Measured properties

Experiments find that Ge (conductivity, 300 K) has an electron mass of 0.12 m_e.
Experiment gives Mg2Si0.5Sn0.5 (polycrystal, 1.9e+20 carriers per cm³, density-of-states, n-type, Sb-doped, two conduction bands) an electron mass of 0.9 m_e.
Experiments find that ZnSb (300 K) has an electron mass of 0.15 m_e.
Experiment gives InSb (4.6e+13 carriers per cm³, 4.2 K) an electron mass of 0.01359 m_e.
Experiment gives ZnO (cyclotron mass at 117 meV photon energy) an electron mass of 0.286 m_e.
Experiment gives InAs (n-type, n = 1e18 to 1e19 cm-3, 300 K) an electron mass of 0.025 m_e.
Experiment gives InAs (300 K) an electron mass of 0.024 m_e.
Experiments find that Ge (band curvature mass of one valley, longitudinal, 298 K) has an electron mass of 1.588 m_e.
Experiments find that Si (transverse, 4.2 K) has an electron mass of 0.191 m_e.
Experiments find that ZnTe (F-43m, zincblende) has an electron mass of 0.122 m_e.
Experiments find that AlSb (X valley, transverse, 298 K) has an electron mass of 0.26 m_e.
Experiment gives TiO2 (I41/amd, anatase) an electron mass of 1 m_e.